Measured properties

compound, source, unit cell
FeZn7 (hexagonal), experimental, "a = 2.796 Å, c = 4.459 Å"
CuRb2Cl4(H2O)2, experimental, "a = 7.609 Å, c = 8.042 Å"
"Mg3Ni20P6 (Fm-3m, C6Cr23 type)", experimental, a = 11.113 Å
ZnHg3S2Cl4 (hexagonal), experimental, "a = 7.257 Å, c = 10.848 Å"
"SiC (F-43m, 3C)", experimental, a = 4.349 Å
U2N3 (cubic), experimental, a = 10.688 Å
"Ce2O3 (P-3m1, hexagonal La2O3 type)", experimental, "a = 3.888 Å, c = 6.069 Å"
"NaNbO3 (orthorhombic perovskite, Pbcm (P phase), 298 K)", experimental, "a = 5.569 Å, b = 5.505 Å, c = 15.523 Å"
Li0.5Mn0.1Al2.4O4 (spinel), experimental, a = 7.948 Å
"Cu2SiS3 (high-temperature phase, 298 K)", experimental, "a = 3.684 Å, c = 6.004 Å"
Cr3C2 (orthorhombic D5_10), experimental, "a = 2.82 Å, b = 5.53 Å, c = 11.47 Å"
"Be2CuGe (Fd-3m, MgCu2 type)", experimental, a = 6.018 Å
DyNi3Al16 (orthorhombic), experimental, "a = 4.021 Å, b = 15.86 Å, c = 27.01 Å"
"Na2O2 (P-62m, hexagonal)", experimental, "a = 6.22 Å, c = 4.47 Å"
ZnIn2Se4 (I-4), experimental, a = 5.71 Å
ScB2C2, experimental, "a = 5.175 Å, b = 10.075 Å, c = 3.44 Å"